By experiment, one obtains for Al18B4O33 (orthorhombic, whisker) a Young's modulus of 400 GPa.
By experiment, one obtains for Al2O3 (amorphous, film, free-standing anodic film, 100 nm thick) a Young's modulus of 105 GPa.
By experiment, one obtains for TiC (average value, 298 K) a Young's modulus of 462 GPa.
Measurements on KAlSi3O8 (orthoclase, isotropic mean value for mineral) yield a Young's modulus of 63.6 GPa.
By experiment, one obtains for Al2O3 (ceramic, cutting-tool ceramic) a Young's modulus of 380 GPa.
Measurements on Zr (high-purity iodide refined) yield a Young's modulus of 95.1 GPa.
By experiment, one obtains for Fe (Im-3m, α, maximum over crystal directions) a Young's modulus of 284 GPa.
By experiment, one obtains for Mg (polycrystal, approximate, 298 K) a Young's modulus of 42 GPa.
By experiment, one obtains for (ZrO2)0.97(Y2O3)0.03 (ceramic, tetragonal) a Young's modulus of 210 GPa.
By experiment, one obtains for AgCl (face centered cubic) a Young's modulus of 19.98 GPa.
Measurements on SiO2 (amorphous, 1271 K) yield a Young's modulus of 79.87 GPa.
Measurements on Ti0.51Nb0.11Zr0.38 (Im-3m, polycrystal, β (bcc)) yield a Young's modulus of 38.8 GPa.